Task: give the experimental result for NaNiIO6 (P312, powder, trigonal).
Answer: unit cell a = 4.962 Å, c = 5.148 Å

Task: give the experimental result for Na3HSiO4(H2O)2 (high-temperature form).
Answer: unit cell a = 10.38 Å, b = 10.053 Å, c = 11.414 Å

Q: What unit cell has been measured for BaSO4 (baryte)?
A: a = 8.881 Å, b = 5.454 Å, c = 7.157 Å.

Q: What unit cell has been measured for FePO4(H2O)2 (strengite)?
A: a = 10.07 Å, b = 9.82 Å, c = 8.67 Å.

Task: give the experimental result for UN (face-centred cubic).
Answer: unit cell a = 4.889 Å

Q: What unit cell has been measured for IrB0.9 (hexagonal)?
A: a = 2.81 Å, c = 2.81 Å.

Q: What unit cell has been measured for MoP (P-6m2, WC type)?
A: a = 3.223 Å, c = 3.191 Å.

Q: What unit cell has been measured for Mg3Si2O5(OH)4 (orthochrysotile 2Orcl)?
A: b = 9.25 Å.

Q: What unit cell has been measured for SmOBr (P4/nmm, PbFCl type)?
A: a = 3.95 Å.

Task: give the experimental result for ZrB2 (hexagonal).
Answer: unit cell a = 3.168 Å, c = 3.523 Å

Task: give the experimental result for VC0.87 (Fm-3m, fcc (B1), carbon-rich phase limit).
Answer: unit cell a = 4.165 Å

Q: What unit cell has been measured for Ti (Im-3m, bcc, high-temperature phase, above 880 C)?
A: a = 3.32 Å.

Q: What unit cell has been measured for Zr (P63/mmc, hcp)?
A: a = 3.223 Å, c = 5.123 Å.

Q: What unit cell has been measured for PbS (film, nanostructured film, 393 K)?
A: a = 5.949 Å.

Q: What unit cell has been measured for Ca3SiO5 (powder, T1, triclinic, pseudo-orthohexagonal average cell)?
A: a = 12.307 Å, b = 7.041 Å, c = 25.097 Å.

Q: What unit cell has been measured for RbLaGeS4 (orthorhombic)?
A: a = 6.624 Å, b = 6.744 Å, c = 17.259 Å.

Task: give the experimental result for SiC (cubic).
Answer: unit cell a = 4.348 Å

Task: give the experimental result for Ba(Fe0.5Nb0.5)O3 (Pm-3m, perovskite).
Answer: unit cell a = 4.057 Å

Task: give the experimental result for CuCdGaTe3 (F-43m, sphalerite).
Answer: unit cell a = 6.2 Å

Task: give the experimental result for (H(H2O)2)2Tc8Br14.
Answer: unit cell a = 22.151 Å, b = 9.026 Å, c = 9.396 Å

Q: What unit cell has been measured for TbInO3 (P63cm, hexagonal YMnO3 type)?
A: a = 6.319 Å, c = 12.295 Å.

Task: give the experimental result for VRu (tetragonally distorted CsCl type).
Answer: unit cell a = 2.96 Å, c = 3.09 Å

Q: What unit cell has been measured for NbBr4 (orthorhombic)?
A: a = 7.179 Å.

Task: give the experimental result for TbSBr (monoclinic, P21/b setting, unique axis c).
Answer: unit cell a = 6.75 Å, b = 6.77 Å, c = 6.89 Å